Experiment gives Ge0.9905Mn0.0095Te (polycrystal, 1.2e+21 carriers per cm³, rhombohedrally distorted NaCl) a Curie temperature of 2.3 K.

Experiment gives Co2TiSi a Curie temperature of 380 K.

Experiments find that GdAl2 has a Curie temperature of 176 K.

Experiment gives Gd5Si2Ge2 a Curie temperature of 278 K.

Experiment gives Pr2Fe17C2.5 (R-3m, Th2Zn17 type, C content approximate) a Curie temperature of 653 K.

Experiment gives PaCl4 (body-centred tetragonal) a Curie temperature of 183 K.

Experiments find that Pd2MnSb (Fm-3m, L2_1 Heusler) has a Curie temperature of 247 K.

Experiment gives MnTa4S8 a Curie temperature of 80 K.

Experiment gives Fe16N2 a Curie temperature of 810 K.

Experiments find that CeCo4B (P6/mmm, CeCo4B type) has a Curie temperature of 280 K.

Experiment gives Co1.9Mn1.1O4 (spinel) a Curie temperature of 190 K.

Experiment gives Ni0.76Fe0.24 a Curie temperature of 837 K.

Experiments find that La0.3Eu0.2Ca0.3Sr0.2MnO3 (ceramic, perovskite) has a Curie temperature of 75 K.

Experiments find that DyPt2Al3 (Cmmm, YPt2Al3 type) has a Curie temperature of 10.8 K.

Experiment gives Ca2CrMoO6 (perovskite) a Curie temperature of 148 K.

Experiments find that BaCo2Fe16O27 (P63/mmc, W-type hexaferrite) has a Curie temperature of 763 K.

Experiment gives Co2Cr0.6Fe0.4Al (Fm-3m, polycrystal, L2_1, annealed 1100 K, 24 h) a Curie temperature of 650 K.

Experiments find that HoB2 (polycrystal, approximate) has a Curie temperature of 15 K.

Experiment gives Au4Mn a Curie temperature of 371.1 K.

Experiments find that Y2Fe17C1.0 has a Curie temperature of 510 K.

Experiments find that La0.63Y0.07Ca0.3MnO3 (ceramic, orthorhombic perovskite) has a Curie temperature of 150 K.

Experiments find that FeSO4 (γ) has a Curie temperature of 19.5 K.

Experiments find that FePt (P4/mmm, film, L10, pure FePt film) has a Curie temperature of 733 K.

Experiments find that Sm0.8Sr0.2MnO3 has a Curie temperature of 90 K.